Reported measurements

- Cu0.938Pd0.062 (90 wt% Cu, 400 K): resistivity (experimental) 7.7 μΩ cm
- W (ideally pure element, intrinsic part, 150 K): resistivity (experimental) 2.1 μΩ cm
- Rh (residual resistivity subtracted, 500 K): resistivity (experimental) 9.2 μΩ cm
- Cu (polycrystal, rolled and annealed foil, typical): resistivity (experimental) 1.7 μΩ cm